Experimental results

## Pb (polycrystal, 300 K)
Measured results
shear modulus: 7.4 GPa

## SnTe
Measured results
shear modulus: 19.7 GPa